Measured properties

Researchers measured KH2PO4 (I-42d, at 1064 nm, d14) and found that its second-harmonic coefficient is 0.39 pm/V.
When PbTiO3 (at 1064.2 nm, tetragonal, d33) is measured, the second-harmonic coefficient is 7.5 pm/V.
Researchers measured CdSe (at 10600 nm, wurtzite, d33) and found that its second-harmonic coefficient is 36 pm/V.
Researchers measured GaAs (at 1064 nm, d132) and found that its second-harmonic coefficient is 170 pm/V.
When ZnGeP2 (at 10600 nm, tetragonal, d36, 298 K) is measured, the second-harmonic coefficient is 69 pm/V.
Researchers measured K2H(IO3)2Cl (at 1064 nm, d32, relative to LiIO3 d33) and found that its second-harmonic coefficient is 0.86 pm/V.
Researchers measured KNbO3 (at 1064 nm, orthorhombic, class mm2, d31) and found that its second-harmonic coefficient is -12.88 pm/V.
When LiGaSe2 (at 2300 nm, d31) is measured, the second-harmonic coefficient is 9.9 pm/V.
When LiNbO3 (at 1064 nm, trigonal, d33, congruent) is measured, the second-harmonic coefficient is 25.2 pm/V.
Researchers measured KH2PO4 (d36) and found that its second-harmonic coefficient is 0.4 pm/V.
When LiInS2 (at 10600 nm, d33, measured relative to GaAs d36) is measured, the second-harmonic coefficient is 9.8 pm/V.
When KH2PO4 (I-42d, d14) is measured, the second-harmonic coefficient is 0.37 pm/V.
When NaNO2 (at 1152.3 nm, d32, relative to KDP d36) is measured, the second-harmonic coefficient is -1.313 pm/V.
When RbTiOPO4 (at 1064 nm, d32) is measured, the second-harmonic coefficient is 4.1 pm/V.
When KH2PO4 (d36) is measured, the second-harmonic coefficient is 0.45 pm/V.
When KH2PO4 (d36) is measured, the second-harmonic coefficient is 0.51 pm/V.